In the laboratory, AlN (hexagonal, point group 6mm) shows a density of 3.3 g/cm³.
In the laboratory, RaBr2 (Pnma, BaBr2 type, orthorhombic) shows a density of 5.9 g/cm³.
In the laboratory, KB6 (Pm-3m, CaB6 type, cubic) shows a density of 2.3 g/cm³.
According to lab measurements, MgTb2S4 (MnY2S4 type) has a density of 5.2 g/cm³.
According to lab measurements, K (initial density of shock-test sample) has a density of 0.86 g/cm³.
According to lab measurements, FeS (hexagonal) has a density of 4.8 g/cm³.
According to lab measurements, (NH4)2SO4 (mascagnite) has a density of 1.8 g/cm³.
According to lab measurements, Na5P3O10 has a density of 2.5 g/cm³.